Measured properties

CuCr2Se3Br (at 10 kOe, 4 K) was studied experimentally, and its saturation moment per atom equals 0.749 μB.
Gd was studied experimentally, and its saturation moment per atom equals 7.63 μB.
MnSb (low-temperature saturation value) was studied experimentally, and its saturation moment per atom equals 1.76 μB.
As measured, Mn2(CN)6(H2O)0.57 is found to have a saturation moment per atom of 0.122 μB.
As measured, Y3Fe4.8Zn0.2O11.8F0.2 (Ia-3d, garnet, 0 K) is found to have a saturation moment per atom of 0.2 μB.
GdCo3B2 was studied experimentally, and its saturation moment per atom equals 1.08 μB.
Ni2Mn1.4In0.56Si0.04 (at 5 T, martensitic state, 5 K) was studied experimentally, and its saturation moment per atom equals 0.434 μB.
UGe2 was studied experimentally, and its saturation moment per atom equals 0.48 μB.
As measured, U3As4 (I-43d, Th3P4 type) is found to have a saturation moment per atom of 0.784 μB.
As measured, CoVSb (F-43m, C1_b half-Heusler) is found to have a saturation moment per atom of 0.06 μB.
As measured, Mn5Sn3 (hexagonal) is found to have a saturation moment per atom of 0.769 μB.
As measured, Co2FeGe (Heusler) is found to have a saturation moment per atom of 1.48 μB.
As measured, Mn5Ge3 (film, 150 nm epitaxial film on Ge(111)) is found to have a saturation moment per atom of 1.75 μB.
Fe0.76Ni0.24 (polycrystal, average per atom, no Fe3Ni-type ordering found) was studied experimentally, and its saturation moment per atom equals 2.15 μB.
Ni2FeGa (orthorhombic martensite, 5 K) was studied experimentally, and its saturation moment per atom equals 0.792 μB.
As measured, Y(Co0.85Al0.15)2 is found to have a saturation moment per atom of 0.0782 μB.
As measured, CoFe2O4 (ferrite) is found to have a saturation moment per atom of 0.529 μB.
EuOs4Sb12 (Im-3, filled skutterudite, printed per Eu) was studied experimentally, and its saturation moment per atom equals 0.353 μB.
Ho0.2Gd0.8Al2 (4.2 K) was studied experimentally, and its saturation moment per atom equals 2.52 μB.
Co2VAl (Heusler) was studied experimentally, and its saturation moment per atom equals 0.487 μB.
As measured, Fe75P15C10 (amorphous, splat-cooled, printed per Fe atom, 0 K) is found to have a saturation moment per atom of 1.35 μB.
As measured, CrFe2O4 is found to have a saturation moment per atom of 0.286 μB.
CoMn2O4 (spinel, 4 K) was studied experimentally, and its saturation moment per atom equals 0.014 μB.
Ni0.959Zn0.041 (extrapolated to 0 K) was studied experimentally, and its saturation moment per atom equals 0.52 μB.